Measured properties

compound & method & pressure slope of the gap [meV/GPa] \\
\hline
CsI (Pm-3m, CsCl structure, from exciton energy shift) & experiment & 180 \\
Ge (Fd-3m, diamond, indirect gap) & experiment & 50 \\
In0.75Al0.25N (approximate value) & experiment & 35 \\
Cd0.9Mn0.1Se (direct gap, linear coefficient of quadratic fit) & experiment & 54 \\
GaAs (F-43m, zincblende, 300 K) & experiment & 117 \\
InSb (F-43m, (000) minimum) & experiment & 142 \\
GaP (F-43m, zincblende, indirect gap) & experiment & -14 \\
Ge (hydrostatic pressure) & experiment & 50 \\
GaAs (direct) & experiment & 107 \\
GaSb (direct) & experiment & 145 \\
MoS2 (monolayer, photoluminescence peak shift, free-standing, direct, photoluminescence, 298 K) & experiment & 23.8 \\
BiFeO3 (bulk, low pressure, below about 3.4 GPa) & experiment & -58 \\
InSb (direct, conduction minimum at Gamma) & experiment & 142 \\
GaSb (direct, zone-centre minimum) & experiment & 145 \\
GaP (conduction minimum at X) & experiment & -17 \\
InP (6.7e+15 carriers per cm³, direct gap, n-type, linear coefficient of quadratic fit, photoluminescence, 298 K) & experiment & 85 \\
TlInSe1.8S0.2 (I4/mcm, TlSe type, indirect gap, optical absorption) & experiment & -143 \\
TlInSe1.5S0.5 (I4/mcm, TlSe type, indirect gap, optical absorption) & experiment & -130 \\
As2S3 (amorphous, optical absorption edge, melt-quenched glass) & experiment & -100 \\
CdTe (F-43m, sphalerite) & experiment & 79 \\
NaBr (Fm-3m, NaCl structure, from shift of lowest exciton absorption peak, up to 3 kbar, UV absorption under pressure) & experiment & 138 \\
Zn0.7Mn0.3Te (direct gap, linear coefficient of quadratic fit) & experiment & 82 \\
Al0.28Ga0.72As (direct gap) & experiment & 99 \\
GaSb (direct gap E0) & experiment & 147 \\